formula, source, indentation hardness [GPa]
"RuO2 (Pa-3, cubic Pa-3, recovered high-pressure specimen)", experimental, 20